Values from experiment

| compound | heat capacity [cal/(mol K)], measured |
|---|---|
| PbSO4 (298 K) | 24.9 |